| composition | superconducting temperature [K], lab-measured |
|---|---|
| Sn (zero field) | 3.74 |
| NbS2 (P63/mmc, 2H, onset) | 6.1 |
| Nb (film, cold-sprayed coating) | 8.6 |
| Bi2Sr2Ca2Cu3O10 | 100 |
| Zr0.70Rh0.30 (amorphous, as-prepared, not annealed) | 4.01 |
| ZrRuP (Pnma, orthorhombic anti-PbCl2 type) | 3.8 |
| Tl2Ba2Ca3Cu4O12 (I4/mmm, Tl2234) | 107 |
| NiBi | 4.2 |